- Na3AlF6 (cryolite, monoclinic): density (experimental) 2.98 g/cm³
- PbMoO4 (tetragonal, 293 K): density (experimental) 6.92 g/cm³
- K3Yb(BO(OH)2)2(HPO4)2 (R-3, X-ray density): density (experimental) 2.942 g/cm³
- MgCaAl(PO4)2(OH)(H2O)4 (overite, orthorhombic): density (experimental) 2.48 g/cm³
- AgGaTe2 (I-42d, chalcopyrite): density (experimental) 6.05 g/cm³
- Mg2SiO4 (ringwoodite): density (experimental) 3.56 g/cm³
- Ca3Al2(SiO4)3 (grossularite garnet, natural gem mineral): density (experimental) 3.61 g/cm³
- Al2(OH)3PO4 (C2/m, augelite): density (experimental) 2.7 g/cm³
- CaTm2S4 (orthorhombic): density (experimental) 5.25 g/cm³
- Mn2Si2O6 (P21/c, primitive clinopyroxene): density (experimental) 3.819 g/cm³
- TiSi2 (Fddd, C54): density (experimental) 4.02 g/cm³
- MnZn2(OH)2SiO4 (hodgkinsonite, monoclinic, specific gravity of mineral): density (experimental) 3.91 g/cm³
- C (Fd-3m, diamond, theoretical density): density (experimental) 3.513 g/cm³
- Al4Cu9 (body-centred cubic): density (experimental) 6.85 g/cm³
- PbSO4: density (experimental) 6.23 g/cm³
- Ti2AlN: density (experimental) 4.3 g/cm³